Experimental results

[lab-measured] Fe0.25Co0.25Ni0.5 (K1, 293 K): magnetic anisotropy constant = 0.0004 MJ/m³
[lab-measured] Y1Gd0.9Tm1.1Ga0.75Fe4.25O12 (film, uniaxial Ku of [111] epitaxial film, not cubic K1; nominal composition): magnetic anisotropy constant = 0.000895 MJ/m³
[lab-measured] Co (hexagonal, 493 K): magnetic anisotropy constant = 0.08 MJ/m³
[lab-measured] Y3Al0.8Fe4.2O12 (garnet, K1, in 2.8 T field, 77 K): magnetic anisotropy constant = -0.0017 MJ/m³
[lab-measured] Ni (Fm-3m, fcc): magnetic anisotropy constant = -0.00548 MJ/m³
[lab-measured] Fe0.5Co0.1Ni0.4 (473 K): magnetic anisotropy constant = 0.0019 MJ/m³
[lab-measured] Fe0.940Si0.060 (K1; 3.1 wt% Si, 77 K): magnetic anisotropy constant = 0.0425 MJ/m³
[lab-measured] FePt (P4/mmm, L1_0, K1): magnetic anisotropy constant = 7 MJ/m³
[lab-measured] BaCoFe17O27 (W-type hexaferrite, uniaxial constant K1' of hexagonal crystal, 298 K): magnetic anisotropy constant = 0.021 MJ/m³
[lab-measured] Mg0.76Mn0.54Fe1.7O4 (195 K): magnetic anisotropy constant = -0.0108 MJ/m³
[lab-measured] Co0.4Ni0.6 (K1; composition in %, 293 K): magnetic anisotropy constant = -0.0074 MJ/m³
[lab-measured] Fe0.938Si0.062 (3.2 wt% Si, grain-oriented alloy): magnetic anisotropy constant = 0.036 MJ/m³